Values from experiment

As measured, Bi4Ti3O12 (ceramic, bismuth layer (Aurivillius), approximate, 298 K) is found to have a piezoelectric coefficient d15 of 16 pC/N. AlN (P63mc, wurtzite, 298 K) was studied experimentally, and its piezoelectric coefficient d15 equals -4.1 pC/N. As measured, BaTiO3 (tetragonal, 298 K) is found to have a piezoelectric coefficient d15 of 392 pC/N. BaTiO3 (ceramic, poled, 298 K) was studied experimentally, and its piezoelectric coefficient d15 equals 250 pC/N. LiNbO3 (298 K) was studied experimentally, and its piezoelectric coefficient d15 equals 67 pC/N. LiNbO3 was studied experimentally, and its piezoelectric coefficient d15 equals 65 pC/N. As measured, Pb(Mg0.2167Nb0.4333Ti0.35)O3 (ceramic, perovskite, poled ceramic, 298 K) is found to have a piezoelectric coefficient d15 of 936 pC/N. As measured, (PbMg0.3333Nb0.6667O3)0.67(PbTiO3)0.33 (multidomain, poled) is found to have a piezoelectric coefficient d15 of 146 pC/N. As measured, BaTiO3 is found to have a piezoelectric coefficient d15 of 246 pC/N.